Laboratory data

When Se (amorphous, at 100 Hz to 10 GHz, 298 K) is measured, the static permittivity is 6.

When Mg0.7Al2.2O4 (ceramic, spinel, at microwave frequency) is measured, the static permittivity is 7.7.